Measurements on LuRh4B4 yield a superconducting temperature of 11.36 K.
By experiment, one obtains for Zr (polycrystal, pure crystalline Zr) a superconducting temperature of 0.6 K.
Measurements on PbMo6S7.8Cl0.2 yield a superconducting temperature of 12.2 K.
Measurements on Ag0.15Zn0.85 yield a superconducting temperature of 0.09 K.
Measurements on YBa2Cu3O7 (slightly oxygen-deficient, O7-d; nominal value) yield a superconducting temperature of 90 K.
By experiment, one obtains for Hg (solid, isotope-enriched, mean mass 199.7) a superconducting temperature of 4.161 K.
By experiment, one obtains for NdO0.82F0.18FeAs a superconducting temperature of 51 K.
Measurements on Lu2Fe3Si5 yield a superconducting temperature of 6 K.
Measurements on PbMo5.9Nb0.1S8 (nominal composition, Nb site uncertain) yield a superconducting temperature of 13.6 K.
Measurements on PbMo6S8 (Chevrel phase) yield a superconducting temperature of 13.3 K.
Measurements on Mo0.7Nb0.3 yield a superconducting temperature of 0.016 K.
Measurements on Tl2Ba2CuO6 (ceramic, tetragonal 2201, zero resistance, after optimised anneal and quench) yield a superconducting temperature of 71 K.